Values from experiment

RbI (Fm-3m, rock-salt, to CsCl structure, approximate) | measured | transition pressure 0.4903 GPa